Measured properties

When Bi is measured, the heat capacity is 26 J/(mol K). When Mn (α, 298 K) is measured, the heat capacity is 26 J/(mol K). When HgS (red, 298 K) is measured, the heat capacity is 50 J/(mol K). Researchers measured Pd (273 to 373 K) and found that its heat capacity is 26 J/(mol K). Researchers measured Re (273 to 293 K) and found that its heat capacity is 27 J/(mol K). When GaN is measured, the heat capacity is 36 J/(mol K). Researchers measured Mn2O3 (298.15 K) and found that its heat capacity is 99 J/(mol K). When W is measured, the heat capacity is 25 J/(mol K). Researchers measured Cs (298.15 K) and found that its heat capacity is 31 J/(mol K). Researchers measured SiO2 (α-quartz, 273 K) and found that its heat capacity is 42 J/(mol K). When SrSiO3 (296.39 K) is measured, the heat capacity is 88 J/(mol K). Researchers measured Pu (293 K) and found that its heat capacity is 33 J/(mol K). When NaF (298 K) is measured, the heat capacity is 46 J/(mol K). Researchers measured Fe (technically pure, 293 K) and found that its heat capacity is 26 J/(mol K). Researchers measured CuF2 (298 K) and found that its heat capacity is 66 J/(mol K). Researchers measured NbCl5 (polycrystal, 298.15 K) and found that its heat capacity is 148 J/(mol K). Researchers measured Pt (298.15 K) and found that its heat capacity is 26 J/(mol K). When Bi (mean over 0-100 C, 273 to 373 K) is measured, the heat capacity is 25 J/(mol K). Researchers measured BeO (298.15 K) and found that its heat capacity is 25 J/(mol K). When TlCl (291 K) is measured, the heat capacity is 50 J/(mol K). Researchers measured I2 (273 to 373 K) and found that its heat capacity is 55 J/(mol K). Researchers measured Sb (298 K) and found that its heat capacity is 25 J/(mol K). When Si3N4 (298 K) is measured, the heat capacity is 95 J/(mol K). Researchers measured TiO2 and found that its heat capacity is 58 J/(mol K). Researchers measured NbC (298.15 K) and found that its heat capacity is 37 J/(mol K). When C (diamond, type IIa, 300 K) is measured, the heat capacity is 6.1 J/(mol K). When TiB2 (ceramic, hot pressed, 0.97 wt% C, 298.15 K) is measured, the heat capacity is 45 J/(mol K). When Mg (mean over range, 273 to 373 K) is measured, the heat capacity is 25 J/(mol K). When BeO (ceramic, 99.5% beryllia, about 95% dense, 298 K) is measured, the heat capacity is 26 J/(mol K). Researchers measured Bi4Ta2O11 (298.15 K) and found that its heat capacity is 363 J/(mol K). When Ni is measured, the heat capacity is 27 J/(mol K). Researchers measured PbF2 (282 K) and found that its heat capacity is 74 J/(mol K).